Measured properties

compound & method & density [kg/m³] \\
\hline
Tb2(WO4)3 (C2/c) & experiment & 7590 \\
(ZrO2)0.98(Y2O3)0.02 (P42/nmc, tetragonal, 298 K) & experiment & 6080 \\
Ir (Fm-3m, fcc, 290 K) & experiment & 22420 \\
BeAl2O4 (Pnma, chrysoberyl, olivine type) & experiment & 3699 \\
Mg (99.97 wt% Mg, cast) & experiment & 1738 \\
SiO2 (quartz, 500 K) & experiment & 2640 \\
Zn (99.99% pure) & experiment & 7140 \\
Ho2Si2O7 (P-1, 293 K) & experiment & 6110 \\
Cu (polycrystal, 99.999% pure, wrought) & experiment & 8958 \\
As (rhombohedral) & experiment & 5776 \\
Si3N4 (hexagonal) & experiment & 3180 \\
ThSi2 (I41/amd, ThSi2 type) & experiment & 7790 \\